Values from experiment

## GeSb6Te10 (layered tetradymite-like, silver-saturated, extrapolated from 455-505 K, 298 K)
Measured results
standard entropy: 805.02 J/(mol K)

## ZrSiO4 (298 K)
Measured results
standard entropy: 84.52 J/(mol K)

## Co3O4 (298 K)
Measured results
standard entropy: 119 J/(mol K)

## InI (298 K)
Measured results
standard entropy: 131.5 J/(mol K)